Values from experiment

## La2CuO4
Measured results
static permittivity: 30